| formula | static permittivity, measured |
|---|---|
| SrSO4 (celestine, at 75 cm wavelength, along a) | 7.7 |
| Pb(Ni0.3333Nb0.6667)0.5Ti0.345Zr0.155O3 (ceramic, perovskite, constant stress, near morphotropic phase boundary) | 7000 |
| AlN (ceramic, at 10 MHz) | 8.8 |
| SiO2 (amorphous, fused silica, 293 K) | 3.81 |